By experiment, one obtains for NH3OHClO4 (solid) a density of 2.07 g/cm³.
Measurements on Cs3Sb yield a density of 4.54 g/cm³.
By experiment, one obtains for FeCO3 (hexagonal) a density of 3.944 g/cm³.
Measurements on Rb2S (Fm-3m, fluorite) yield a density of 2.99 g/cm³.